Laboratory data

compound, source, thermal conductivity [W/(m K)]
"KCl (typical, depends on purity and specimen size, 1 K)", lab-measured, 30
"Al2SiO5 (kyanite, along c, 311 K)", lab-measured, 17.31
"Y2O3 (Ia-3, bixbyite, 300 K)", lab-measured, 13
Eu2O3 (298 K), lab-measured, 3.42
"N2 (solid, 4 K)", lab-measured, 5.6
W (1523 K), lab-measured, 117.2
"Se (hexagonal, 293 K)", lab-measured, 3.01
"NaBi(MoO4)2 (I41/a, scheelite type)", lab-measured, 3
Al (99% pure), lab-measured, 218
"Nb2Be17 (polycrystal, 922 K)", lab-measured, 31.3
"BeO (P63mc, wurtzite, average of c and a axis values, 300 K)", lab-measured, 370
"Al (99.7% purity, 473 K)", lab-measured, 222
"Ni (99.94% pure, 273 K)", lab-measured, 87.9
"BiCuSeO (P4/nmm, ZrCuSiAs type, undoped, approximate, 298 K)", lab-measured, 0.55
SrO (200 K), lab-measured, 15
"H2 (solid, para-hydrogen, at the triple point, 13.8 K)", lab-measured, 0.44